Values from experiment

[measured] Pd (solid metal): thermal conductivity = 75.2 W/(m K)
[measured] Ir (at STP): thermal conductivity = 147 W/(m K)
[measured] Ni (fcc, 298 K): thermal conductivity = 90.7 W/(m K)
[measured] Al2O3 (ceramic, 99.5% purity, 811 K): thermal conductivity = 10 W/(m K)
[measured] Cu (room temperature or 0-100 C mean): thermal conductivity = 384 W/(m K)
[measured] Mg(NO3)2(H2O)6 (nucleated commercial product): thermal conductivity = 0.87 W/(m K)
[measured] Eu2O3 (298 K): thermal conductivity = 2.2 W/(m K)
[measured] SiO2 (amorphous, vitreous silica, approximate value, 223 K): thermal conductivity = 1.2 W/(m K)
[measured] Ta0.74V0.1Ti0.16FeSb (polycrystal, p-type, total, approximate value, ball milled and hot pressed, 973 K): thermal conductivity = 3.35 W/(m K)
[measured] Ho (total, at twice the Debye temperature): thermal conductivity = 13 W/(m K)
[measured] MgO (polycrystal, spectroscopically pure, 366.5 K): thermal conductivity = 33 W/(m K)
[measured] Si (doped): thermal conductivity = 150 W/(m K)